{"formula": "Tb (4d, for Tb)", "source": "experimental", "core-level binding energy [eV]": 146}
{"formula": "Mo (3p1/2, for Mo)", "source": "experimental", "core-level binding energy [eV]": 410}
{"formula": "Fe2O3 (3p, Fe3+, for Fe)", "source": "experimental", "core-level binding energy [eV]": 55.2}
{"formula": "Si (L1 (2s), for Si)", "source": "experimental", "core-level binding energy [eV]": 149}
{"formula": "Zn (3p1/2, for Zn)", "source": "experimental", "core-level binding energy [eV]": 91.31}
{"formula": "KI (3p, relative to conduction band bottom, for K)", "source": "experimental", "core-level binding energy [eV]": 21.5}
{"formula": "ZrO2 (film, Zr 3d5/2, sol-gel film, referenced to C 1s at 285 eV, for Zr)", "source": "experimental", "core-level binding energy [eV]": 182.5}
{"formula": "SiO2 (Si 2p, catalyst support, used as internal standard, for Si)", "source": "experimental", "core-level binding energy [eV]": 103}
{"formula": "FeS1.32Se0.11 (powder, Fe 2p, Fe2+ bonded to S2- component, for Fe)", "source": "experimental", "core-level binding energy [eV]": 707.1}
{"formula": "SiO2 (O 1s, for O)", "source": "experimental", "core-level binding energy [eV]": 533.1}
{"formula": "Eu (5p, for Eu)", "source": "experimental", "core-level binding energy [eV]": 22}
{"formula": "PtSe2 (monolayer, Se 3d5/2, epitaxial on Pt(111), for Se)", "source": "experimental", "core-level binding energy [eV]": 54.39}